## Fe2O3 (maghemite (γ, cubic), 298 K)
Measured results
saturation magnetisation: 0.48 T

## Sm0.85Tm2.15Fe5O12 (film, garnet, 298 K)
Measured results
saturation magnetisation: 0.14 T

## Fe90N10 (α')
Measured results
saturation magnetisation: 2.3 T

## Ba2Co2Fe28O46 (X-type hexaferrite)
Measured results
saturation magnetisation: 0.27 T

## BaFe12O19 (film, M-type hexaferrite, thick PLD film on m-plane sapphire)
Measured results
saturation magnetisation: 0.4 T

## BaFe12O19 (film, M-type hexaferrite, PLD film on (0001) sapphire)
Measured results
saturation magnetisation: 0.42 T

## NiFe2O4 (Fd-3m, spinel, 290 K)
Measured results
saturation magnetisation: 0.34 T

## MnBi (permanent magnet material, 4piM)
Measured results
saturation magnetisation: 0.78 T

## Ni0.771Fe0.229 (78 wt% Ni permalloy, 298 K)
Measured results
saturation magnetisation: 1.1 T

## Fe0.751Al0.249 (13.8 wt% Al)
Measured results
saturation magnetisation: 1.3 T

## Y2Co17 (298 K)
Measured results
saturation magnetisation: 1.2 T

## Fe (polycrystal, hydrogen-annealed iron, 298 K)
Measured results
saturation magnetisation: 2.1 T

## Y1.8Bi0.63Lu0.56Fe4.06Al0.83O12 (film, garnet)
Measured results
saturation magnetisation: 0.05 T

## Fe80B20 (amorphous, melt-spun, as-quenched glass)
Measured results
saturation magnetisation: 1.6 T